Laboratory data

LiSc(WO4)2 | experimental | monoclinic angle β 91 °
Rh3S4 (kingstonite, monoclinic) | experimental | monoclinic angle β 109 °
NaMnF4(H2O)3 (C2/c setting, 298 K) | experimental | monoclinic angle β 103.78 °
Bi2Te4O11 (chekhovicite) | experimental | monoclinic angle β 95.67 °
La(OH)2Cl (La(OH)2Cl type, monoclinic) | experimental | monoclinic angle β 113.9 °
K2Mn(SO4)2(H2O)4 (leonite type) | experimental | monoclinic angle β 95 °
Ca2Mn3(PO4)3O2(H2O)3 (pararobertsite) | experimental | monoclinic angle β 101.19 °
Ca5Al2(AsO4)4(OH)4(H2O)12 (tapiaite) | experimental | monoclinic angle β 116.7 °
Na2Mg3Fe2Si8O22(OH)2 (magnesio-riebeckite) | experimental | monoclinic angle β 103.78 °
CaHPO4(H2O)2 (brushite) | experimental | monoclinic angle β 118.45 °
NaCr(SiO3)2 (ureyite, clinopyroxene) | experimental | monoclinic angle β 107.2 °
As2Se3 (high-pressure modification, As2Te3 type) | experimental | monoclinic angle β 95 °
Pb2VO2(SeO3)2Cl (monoclinic) | experimental | monoclinic angle β 111.7 °
KEuSiS4 (monoclinic, 170 K) | experimental | monoclinic angle β 107.83 °
MgSO4(H2O) (kieserite) | experimental | monoclinic angle β 116.17 °
Bi3(FeO4)(MoO4)2 (monoclinic, Fe and Mo ordered) | experimental | monoclinic angle β 107.15 °
ZrS3 (ZrSe3 type, variant A) | experimental | monoclinic angle β 97.28 °
(C59N)2 (monoclinic, sublimed, solvent-free) | experimental | monoclinic angle β 124.3 °
AgPb18As25S56 (interliveingite, monoclinic) | experimental | monoclinic angle β 93.287 °
Mg2(OH)2CO3(H2O)3 (artinite) | experimental | monoclinic angle β 99.15 °
RbPO3 (room-temperature form) | experimental | monoclinic angle β 96.32 °
RbFeBP2O8(OH) (monoclinic) | experimental | monoclinic angle β 101.69 °
H2O (ice V, 98 K) | experimental | monoclinic angle β 109.2 °
Ag2S (α, monoclinic) | experimental | monoclinic angle β 99.69 °